beryllium telluride
Band gap: 2.8 eV

silver bismuth ditelluride
Band gap: 0.3 eV